Mg (polycrystal, microhardness, sintered and hot extruded, grain size 60 um) by measurement -> Vickers hardness 37 kgf/mm²
Cu2S (chalcocite, natural mineral, mean of reported values) by measurement -> Vickers hardness 74 kgf/mm²
Pb (soft lead, approximate) by measurement -> Vickers hardness 5 kgf/mm²
Rh0.8Cu0.2 (microhardness, HV0.02) by measurement -> Vickers hardness 484 kgf/mm²